Measured properties

By experiment, one obtains for ZnS (donor, Al on Zn site, for Al) a defect level below the conduction band of 0.1 eV.
Measurements on Si (interstitial, E2 level, for V) yield a defect level below the conduction band of 0.48 eV.
Measurements on Si (for Cd) yield a defect level below the conduction band of 0.2 eV.
Measurements on Si (for V-Au complex) yield a defect level below the conduction band of 0.2 eV.
Measurements on KBr (thermal trap depth, undeformed, additively coloured, peak at -112 C, literature frequency factor used, for F' centre (anion vacancy with two electrons)) yield a defect level below the conduction band of 0.35 eV.
Measurements on Si (for CoHx complex) yield a defect level below the conduction band of 0.4 eV.
Measurements on C (diamond, donor, nearest-neighbour substitutional pair, for nitrogen pair (A centre)) yield a defect level below the conduction band of 4 eV.
Measurements on GaP (isoelectronic electron trap, for Mg-O pair) yield a defect level below the conduction band of 0.15 eV.
By experiment, one obtains for Si (A-center, gamma-irradiated n-type, for oxygen-vacancy complex) a defect level below the conduction band of 0.18 eV.
Measurements on Si (acceptor, (-/0), for vacancy-oxygen pair) yield a defect level below the conduction band of 0.17 eV.
By experiment, one obtains for Si (metastable defect, for substitutional P-interstitial C pair) a defect level below the conduction band of 0.29 eV.
Measurements on Ge (shallow donor, ground state, for Sb) yield a defect level below the conduction band of 0.0098 eV.
By experiment, one obtains for Si (donor (0/+), tetrahedral interstitial Ti, for Ti) a defect level below the conduction band of 0.27 eV.
Measurements on Si (for O-vacancy complex (A-centre)) yield a defect level below the conduction band of 0.18 eV.
Measurements on Si (double donor, ++/+, substitutional, for S) yield a defect level below the conduction band of 0.61 eV.
Measurements on Si (interstitial, n-type, P-doped Czochralski, after rapid thermal processing, for Co) yield a defect level below the conduction band of 0.21 eV.
By experiment, one obtains for Si (n-type, P-doped Czochralski, after rapid thermal processing, for vacancy-oxygen complex) a defect level below the conduction band of 0.18 eV.